Measured properties

compound & method & linear thermal expansion coefficient [10⁻⁶/K] \\
\hline
Al2O3 (ceramic, dense, 100% Al2O3, 298 to 973 K) & experiment & 7.6 \\
Rh & experiment & 8.4 \\
Nd2(WO4)3 (C2/c, ceramic, monoclinic, bulk average, sintered) & experiment & 7.9 \\
Hg (solid, along a, 150 K) & experiment & 37.3 \\
PbTe (cubic, 77 to 300 K) & experiment & 19.7 \\
Yb (α (fcc), 298 K) & experiment & 25 \\
Al (conductor-grade wire) & experiment & 23 \\
S (150 K) & experiment & 52 \\
V3Si (Pm-3n, polycrystal, A15, textured arc-cast sample, strongly anisotropic, 25.75 at.% Si, along perpendicular to cylinder axis, parallel to hearth, 19 K) & experiment & -2.9 \\
BeO (along c, 301 to 1405 K) & experiment & 8.9 \\
WC (polycrystal, 300 to 1000 K) & experiment & 4.4 \\
Cu (room temperature or 0-100 C mean) & experiment & 16.8 \\